{"formula": "Hg0.9W0.1Ba2CuO4.2", "source": "lab-measured", "unit cell": "a = 3.88 Å, c = 9.45 Å"}
{"formula": "GdFeSi (P4/nmm, PbFCl type)", "source": "lab-measured", "unit cell": "a = 4 Å, c = 6.8 Å"}
{"formula": "Fe0.675Ni0.325 (Fm-3m, powder, fcc (γ), after annealing, single-phase, 298 K)", "source": "lab-measured", "unit cell": "a = 3.59 Å"}
{"formula": "Fe2O(SO4)2(H2O)7 (amarantite)", "source": "lab-measured", "unit cell": "a = 8.98 Å, b = 11.68 Å, c = 6.7 Å"}
{"formula": "Pb3Nd(PO4)3 (I-43d, powder, eulytite)", "source": "lab-measured", "unit cell": "a = 10.31 Å"}
{"formula": "Ce3Ni2B2N3 (tetragonal)", "source": "lab-measured", "unit cell": "a = 3.57 Å"}
{"formula": "Mn0.3NbS2 (two NbS2 sandwiches per cell, intercalated)", "source": "lab-measured", "unit cell": "c = 12.57 Å"}
{"formula": "PbN2S2(NH3) (monoclinic)", "source": "lab-measured", "unit cell": "b = 16.12 Å"}
{"formula": "CuN3", "source": "lab-measured", "unit cell": "a = 8.65 Å, c = 5.59 Å"}
{"formula": "S (fibrous sulfur S_psi, monoclinic)", "source": "lab-measured", "unit cell": "a = 17.6 Å, b = 9.25 Å, c = 13.8 Å"}
{"formula": "NdSb (Fm-3m, NaCl type)", "source": "lab-measured", "unit cell": "a = 6.31 Å"}
{"formula": "Pb2FeWO6 (Fm-3m)", "source": "lab-measured", "unit cell": "a = 8.05 Å"}
{"formula": "CoO (Fm-3m, rock salt)", "source": "lab-measured", "unit cell": "a = 4.26 Å"}
{"formula": "La2Ru3Ge5 (U2Co3Si5 type)", "source": "lab-measured", "unit cell": "a = 10.01 Å, b = 12.51 Å, c = 5.92 Å"}
{"formula": "CsF (rock-salt)", "source": "lab-measured", "unit cell": "a = 6.02 Å"}
{"formula": "Fe2P (hexagonal)", "source": "lab-measured", "unit cell": "a = 5.87 Å, c = 3.46 Å"}
{"formula": "MnNi (Im-3m, A2, 1018 K)", "source": "lab-measured", "unit cell": "a = 2.97 Å"}
{"formula": "In2Te3 (F-43m, α, ordered-vacancy zincblende type, probably mixture of two ordered phases)", "source": "lab-measured", "unit cell": "a = 18.49 Å"}
{"formula": "SrZrO3 (perovskite, cubic or pseudocubic perovskite cell)", "source": "lab-measured", "unit cell": "a = 4.1 Å"}
{"formula": "Sb2S3 (stibnite)", "source": "lab-measured", "unit cell": "a = 11.22 Å, b = 11.3 Å, c = 3.84 Å"}
{"formula": "(NH4)6Zr2(OH)2(CO3)6(H2O)3", "source": "lab-measured", "unit cell": "a = 18.06 Å, b = 11.58 Å, c = 6.99 Å"}
{"formula": "Ca2Ge (PbCl2 type)", "source": "lab-measured", "unit cell": "a = 9.07 Å, b = 7.73 Å, c = 4.83 Å"}
{"formula": "CdTiO3 (orthorhombic perovskite)", "source": "lab-measured", "unit cell": "a = 10.62 Å, b = 7.62 Å"}
{"formula": "Li7Ge3PS12 (cubic)", "source": "lab-measured", "unit cell": "a = 9.8 Å"}
{"formula": "K2PdF6 (powder, hexagonal)", "source": "lab-measured", "unit cell": "a = 5.72 Å, c = 4.67 Å"}
{"formula": "Nb2O5 (orthorhombic)", "source": "lab-measured", "unit cell": "a = 14.7 Å, b = 9.38 Å, c = 31.36 Å"}
{"formula": "Ta6I14", "source": "lab-measured", "unit cell": "a = 14.45 Å, b = 12.51 Å, c = 15 Å"}
{"formula": "Dy (293 K)", "source": "lab-measured", "unit cell": "a = 3.59 Å, c = 5.65 Å"}
{"formula": "NaHS (Fm-3m, B1, high-temperature phase, above 85 C)", "source": "lab-measured", "unit cell": "a = 6.06 Å"}
{"formula": "S (α, orthorhombic, 298 K)", "source": "lab-measured", "unit cell": "a = 12.87 Å, b = 24.49 Å, c = 10.46 Å"}
{"formula": "Nb (cubic)", "source": "lab-measured", "unit cell": "a = 3.3 Å"}
{"formula": "PtSn (NiAs type)", "source": "lab-measured", "unit cell": "a = 4.11 Å, c = 5.44 Å"}